Measured properties

Task: give the experimental result for Cu2SiS3 (hexagonal, high-temperature modification).
Answer: unit cell a = 3.68 Å, c = 6.04 Å

Task: give the experimental result for Mg2PdO4 (Fd-3m, spinel, stoichiometry inferred, not confirmed).
Answer: unit cell a = 8.5 Å

Q: What unit cell has been measured for LuCrO3 (orthorhombic)?
A: c = 7.47 Å.

Task: give the experimental result for Li2FeSiO4 (Pmn21).
Answer: unit cell a = 6.27 Å, b = 5.34 Å, c = 4.96 Å

Q: What unit cell has been measured for Yb2Ni10B5 (298 K)?
A: b = 8.94 Å.

Q: What unit cell has been measured for RbBiSiS4 (monoclinic, 153 K)?
A: a = 6.47 Å, b = 6.8 Å, c = 17.91 Å.

Q: What unit cell has been measured for Cs3Y2I9 (P63/mmc, Cs3Cr2Cl9 type)?
A: a = 8.41 Å, c = 21.28 Å.

Q: What unit cell has been measured for Ca3B2N4 (β, cubic)?
A: a = 7.32 Å.

Q: What unit cell has been measured for Mn2SiO4 (tephroite, olivine type)?
A: a = 4.87 Å, b = 10.64 Å, c = 6.23 Å.

Task: give the experimental result for YFe10CrV (I4/mmm, ThMn12 type).
Answer: unit cell a = 8.47 Å, c = 4.76 Å

Task: give the experimental result for CuBr (Im-3m, α (α-AgI type), high-temperature phase, stable 470-488 C).
Answer: unit cell a = 4.56 Å

Task: give the experimental result for La1.64Ca0.36Ga3O7.32 (approximate).
Answer: unit cell a = 11.42 Å, b = 11.23 Å, c = 5.25 Å